Values from experiment

[experimental] FeO (Fm-3m, wustite): unit cell = a = 4.293 Å
[experimental] AgBr (463 K): unit cell = a = 5.82 Å
[experimental] CaMg(CO3)2 (R-3, dolomite, 973 K): unit cell = a = 4.827 Å, c = 16.279 Å
[experimental] Sr1.51Ba0.26Ca0.19Na0.09K0.04Al4.12Fe0.02Si11.89O32(H2O)10.07 (brewsterite): unit cell = a = 6.82 Å, b = 17.51 Å, c = 7.75 Å
[experimental] MnU3O10 (pseudohexagonal, alpha-UO3-derived, pseudohexagonal cell, some reflections unindexed): unit cell = a = 3.79 Å, c = 4.14 Å
[experimental] HgTb (Pm-3m, CsCl type, 298 K): unit cell = a = 3.678 Å
[experimental] Au4V (I4/m, Ni4Mo type, ordered, body-centred tetragonal cell): unit cell = c = 3.98 Å
[experimental] Ag2HgGeS4 (orthorhombic): unit cell = b = 6.871 Å
[experimental] Ag19Pb10Sb51S96 (roshchinite, orthorhombic): unit cell = a = 12.9 Å, b = 19.04 Å, c = 4.233 Å
[experimental] Na2MoO4(H2O)2 (Pcab setting): unit cell = a = 13.823 Å, b = 10.562 Å, c = 8.514 Å
[experimental] Fe2O3 (Ia-3, β, cubic): unit cell = a = 9.404 Å
[experimental] EuHCl (P4/nmm, PbFCl type): unit cell = a = 4.074 Å, c = 6.896 Å
[experimental] Gd2Fe16Co (R-3m, powder, Th2Zn17 type, 298 K): unit cell = a = 8.497 Å, c = 12.52 Å
[experimental] Li2SO4(H2O): unit cell = a = 5.452 Å, b = 4.871 Å, c = 8.175 Å
[experimental] VN (fcc, 1773 K): unit cell = a = 4.191 Å
[experimental] CuRh2S4 (Fd-3m, cuprorhodisite): unit cell = a = 9.88 Å
[experimental] LiTaO3 (powder, doped with 0.02 mol% Fe2O3, melt Li/Ta 0.951): unit cell = a = 5.158 Å, c = 13.787 Å
[experimental] Sb2S3 (stibnite, 298 K): unit cell = a = 11.229 Å, b = 11.31 Å, c = 3.839 Å
[experimental] Al2TiO5 (powder, orthorhombic): unit cell = c = 9.637 Å
[experimental] GdFe11TiN (I4/mmm, ThMn12 type): unit cell = a = 8.62 Å
[experimental] ErFe2Si2 (I4/mmm, ThCr2Si2 type): unit cell = a = 3.889 Å, c = 9.899 Å
[experimental] Tb2Co14BH2.1 (P42/mnm, tetragonal, 298 K): unit cell = a = 8.63 Å, c = 11.74 Å
[experimental] NaAl6Sb7Te8Cl24 (triclinic, 293 K): unit cell = a = 18.517 Å, b = 12.824 Å, c = 13.784 Å
[experimental] YBa2Cu3O6 (tetragonal, oxygen content approximately 6): unit cell = a = 3.859 Å
[experimental] FeIn2S3.8Se0.2 (Fd-3m, spinel, 298 K): unit cell = a = 10.643 Å
[experimental] Cu2SnS3 (mohite): unit cell = a = 6.64 Å, b = 11.51 Å, c = 19.93 Å
[experimental] Ca2SiO4 (β (larnite)): unit cell = a = 5.49 Å, b = 6.77 Å, c = 9.3 Å
[experimental] Eu(OH)2Cl (1s monoclinic): unit cell = a = 6.166 Å
[experimental] AgGaS2 (I-42d, chalcopyrite, 300 K): unit cell = a = 5.75 Å
[experimental] CaNa3AlMg3F14 (R-3m, coulsellite): unit cell = a = 7.161 Å, c = 17.594 Å
[experimental] NaClO3 (P213, 298 K): unit cell = a = 6.568 Å
[experimental] NiSe (R3m, powder, γ, millerite type, hexagonal axes): unit cell = a = 10.007 Å, c = 3.333 Å